Reported measurements

## Al2O3 (from expansion, bulk modulus, density and heat capacity, 298 K)
Lab-measured results
Grüneisen parameter: 1.3

## Ba (approximate, 298 K)
Lab-measured results
Grüneisen parameter: 0.9

## Mn (derived from expansion, compressibility and heat capacity)
Lab-measured results
Grüneisen parameter: 2.4

## KI (high-temperature harmonic limit, corrected to fixed volume)
Lab-measured results
Grüneisen parameter: 1.6